By experiment, one obtains for NH4Co(NH3)2(NO2)4 (at 589 nm, least principal value) a refractive index of 1.7.
Measurements on PbF2 (Fm-3m, at 400 nm, fluorite) yield a refractive index of 1.8.
By experiment, one obtains for GeSe4 (amorphous, at 11000 nm) a refractive index of 2.4.
Measurements on KNbO3 (at 1064 nm, orthorhombic, least principal value) yield a refractive index of 2.1.
By experiment, one obtains for GeO2 (amorphous, at 656 nm) a refractive index of 1.6.
Measurements on Nb2O5 (amorphous, film, at 633 nm) yield a refractive index of 2.3.
By experiment, one obtains for FePO4(H2O)2 (at 589 nm, strengite, greatest principal value) a refractive index of 1.7.
By experiment, one obtains for ThO2 (at 2000 nm, thin-film databook value) a refractive index of 1.8.
By experiment, one obtains for PbSiO3 (at 589 nm, least principal value) a refractive index of 1.9.
By experiment, one obtains for Al7O3(BO3)(SiO4)3 (at 589 nm, dumortierite, single listed index) a refractive index of 1.7.
Measurements on (UO3)6SO3(H2O)10 (at 589 nm, middle principal value) yield a refractive index of 1.8.
By experiment, one obtains for Al2O3 (at 755 nm, sapphire) a refractive index of 1.8.
By experiment, one obtains for SiO2 (at 434.1 nm, quartz, 293 K) a refractive index of 1.6.
Measurements on LiYF4 (Nd-doped laser crystal, along c) yield a refractive index of 1.5.
Measurements on GaN (P63mc, film, at 500 nm, wurtzite, in the basal plane) yield a refractive index of 2.5.
Measurements on Ca2MgSi2O7 (at 589 nm, akermanite, greatest principal value) yield a refractive index of 1.6.